Task: give the experimental result for In (given as specific gravity, 293 K).
Answer: density 7.31 g/cm³

Task: give the experimental result for NH4F (solid, 298 K).
Answer: density 1.015 g/cm³

Q: What density has been measured for FeS (alpha, 298 K)?
A: 4.74 g/cm³.

Task: give the experimental result for La6PdGe2S14 (monoclinic, calculated from X-ray cell, 173 K).
Answer: density 4.731 g/cm³

Q: What density has been measured for PbO2 (plattnerite)?
A: 9.375 g/cm³.

Q: What density has been measured for ZnSe (stilleite)?
A: 5.263 g/cm³.

Q: What density has been measured for NbC (cubic)?
A: 7.6 g/cm³.

Task: give the experimental result for N2 (α, 20.6 K).
Answer: density 1.0265 g/cm³

Q: What density has been measured for TiOF (P42/mnm, rutile, X-ray density)?
A: 4.22 g/cm³.

Q: What density has been measured for FeSi (cubic, 298 K)?
A: 6.1 g/cm³.

Q: What density has been measured for Sn (specific gravity)?
A: 7.3 g/cm³.

Task: give the experimental result for AgTe (empressite, specific gravity, 298 K).
Answer: density 7.51 g/cm³